Experimental results

- (UO2)Na2P2O7 (congruent): melting point (experimental) 1170 K